[experimental] Tl2Ba2Ca3Cu4O12 (I4/mmm, nominal oxygen content): superconducting temperature = 119 K
[experimental] TlMo3Se3: superconducting temperature = 6.5 K
[experimental] PbSr2CaCu2O7 (orthorhombic, highest Tc): superconducting temperature = 70 K
[experimental] Ga (zero field): superconducting temperature = 1.1 K
[experimental] YBa2Cu3O7: superconducting temperature = 95 K
[experimental] Tc0.963Fe0.037: superconducting temperature = 4.9 K
[experimental] Bi2Sr2CaCu2O8 (film, 2212, polycrystalline film on MgO, minor 2223 phase present): superconducting temperature = 80 K
[experimental] Nb3.45Ge0.55: superconducting temperature = 4.9 K
[experimental] YBa2Cu3O7 (approximate value for the RBa2Cu3O7 series): superconducting temperature = 92 K
[experimental] Y2C2I2 (layered carbide halide): superconducting temperature = 9.97 K
[experimental] Bi2Pd (lower-Tc of two crystal structures): superconducting temperature = 1.7 K
[experimental] Ca3Co4Sn13 (cP40, Pr3Rh4Sn13 type): superconducting temperature = 5.9 K